Laboratory data

[lab-measured] GaP (cubic): zone-centre LO phonon = 12 THz
[lab-measured] Si (Fd-3m, diamond, TO and LO degenerate at zone centre, 296 K): zone-centre LO phonon = 16 THz
[lab-measured] MnO (Fm-3m, NaCl structure): zone-centre LO phonon = 15 THz